Experiments find that Al6(BO3)5F3 (P63/m, jeremejevite) has a unit cell of a = 8.59 Å, c = 8.19 Å.
Experiment gives Mg3Si2O5(OH)4 (parachrysotile) a unit cell of a = 5.3 Å, b = 9.2 Å, c = 14.6 Å.
Experiment gives Se (α-monoclinic) a unit cell of a = 9.05 Å, b = 9.07 Å, c = 11.61 Å.
Experiment gives Nd2CuO4 (tetragonal) a unit cell of a = 3.94 Å, c = 12.15 Å.